Experimental results

When Cu (pure) is measured, the thermal conductivity is 381 W/(m K).
Researchers measured K2Cr2O7 (heat flow parallel to main crystal axis, 273 K) and found that its thermal conductivity is 1.7 W/(m K).
Researchers measured Cu0.854Zn0.146 (red brass, 298 K) and found that its thermal conductivity is 151 W/(m K).
When Ca2Mg5Si8O22(OH)2 (polycrystal, tremolite, mineral aggregate, average over orientations, 298 K) is measured, the thermal conductivity is 4.08 W/(m K).
When Ag (300 K) is measured, the thermal conductivity is 417.7 W/(m K).
Researchers measured Si3N4 (ceramic, hot-pressed, average of commercial grades) and found that its thermal conductivity is 30 W/(m K).
Researchers measured Ni (773 K) and found that its thermal conductivity is 61.9 W/(m K).
When B4.3C (1073 K) is measured, the thermal conductivity is 16 W/(m K).
When C (graphite, artificial graphite, 373 to 993 K) is measured, the thermal conductivity is 128 W/(m K).
When CaMg(CO3)2 (dolomite, along c, 298 K) is measured, the thermal conductivity is 4.3 W/(m K).
Researchers measured CdS (hexagonal, 298 K) and found that its thermal conductivity is 15.9 W/(m K).
When Nd0.1Co4Sb12 (9e+19 carriers per cm³, skutterudite, nominal composition, measured void occupancy 3.2%) is measured, the thermal conductivity is 3.28 W/(m K).
When Al2O3 (ceramic, 99.9% purity, 298 K) is measured, the thermal conductivity is 39 W/(m K).
Researchers measured Al2O3 (sapphire, approximate value, 373 K) and found that its thermal conductivity is 25 W/(m K).
Researchers measured CdTe (undoped, 298 K) and found that its thermal conductivity is 7.5 W/(m K).
When S (373 K) is measured, the thermal conductivity is 0.15 W/(m K).